Measured properties

U4O9 (α, cubic) was studied experimentally, and its unit cell equals a = 21.77 Å.
As measured, TlBa2Ca2Cu3O8.5 (P4/mmm) is found to have a unit cell of a = 3.85 Å, c = 15.86 Å.